Laboratory data

Experiments find that Al2O3 (sapphire, 300 K) has a heat capacity of 80.5 J/(mol K).
Experiment gives Al2O3 (ceramic, 99.9% purity) a heat capacity of 79.5 J/(mol K).
Experiments find that Pd (298 K) has a heat capacity of 25.94 J/(mol K).
Experiment gives Ta (298.15 K) a heat capacity of 25.75 J/(mol K).
Experiments find that HgO (red, 298 K) has a heat capacity of 44 J/(mol K).
Experiments find that CaCl2 (298 K) has a heat capacity of 72.63 J/(mol K).
Experiment gives CaO (291 K) a heat capacity of 42.2 J/(mol K).
Experiment gives SiC (α, 298.15 K) a heat capacity of 26.98 J/(mol K).
Experiments find that Al2SiO5 (Pnma, sillimanite, 298 K) has a heat capacity of 124.52 J/(mol K).
Experiments find that Ag (Regnault 1840s value) has a heat capacity of 25.73 J/(mol K).
Experiments find that Cu (mean over 0-100 C, 273 to 373 K) has a heat capacity of 24.8 J/(mol K).
Experiment gives Fe (α, 298.15 K) a heat capacity of 25.08 J/(mol K).
Experiment gives Mn (mean over 0-100 C, 273 to 373 K) a heat capacity of 26.7 J/(mol K).
Experiment gives Fe (310 K) a heat capacity of 25.52 J/(mol K).
Experiment gives AlPO4 (berlinite, 298 K) a heat capacity of 93.2 J/(mol K).
Experiment gives Mn (from polynomial fit to data, 298.15 K) a heat capacity of 26.252 J/(mol K).
Experiments find that PbO (mean over 0-100 C, 273 to 373 K) has a heat capacity of 51.4 J/(mol K).
Experiment gives Ni (fcc, 293 K) a heat capacity of 26.3 J/(mol K).
Experiment gives Be (293 K) a heat capacity of 16.03 J/(mol K).
Experiment gives Ga (273 to 297 K) a heat capacity of 25.96 J/(mol K).
Experiment gives FeF3 (R-3c, D0_12, 298 K) a heat capacity of 91 J/(mol K).
Experiments find that BeAl2O4 (chrysoberyl, Cr-doped (alexandrite), 298 K) has a heat capacity of 106 J/(mol K).
Experiments find that Na2O (Fm-3m, C1 type, 298 K) has a heat capacity of 68.2 J/(mol K).
Experiments find that B4C has a heat capacity of 46.4 J/(mol K).
Experiment gives FeS (273 K) a heat capacity of 49.6 J/(mol K).
Experiment gives Ni (298 K) a heat capacity of 26.76 J/(mol K).
Experiments find that CrN (Fm-3m, 298 K) has a heat capacity of 52.3 J/(mol K).
Experiment gives MgAl2O4 (298 K) a heat capacity of 115.96 J/(mol K).
Experiments find that Mo2N (approximate, 294 K) has a heat capacity of 60.3 J/(mol K).
Experiment gives Na (298 K) a heat capacity of 27.7 J/(mol K).
Experiment gives Sm2O3 (298 K) a heat capacity of 115.8 J/(mol K).
Experiments find that MnSO4 (Cmcm, orthorhombic, 298 K) has a heat capacity of 100 J/(mol K).